The gap is 3.6 eV in tin(IV) oxide (SnO2), against 3.52 eV in Sr2ZnSn2OS6.

Consider Cu2Sn3S7, which has a gap of around 0.93 eV.

What is the gap of copper cadmium tin sulfide? It is about 1.38 eV.

Ce3Sn is a metallic conductor, and has no gap.

Consider Cs2SnS14, which has a gap of 2.44 eV.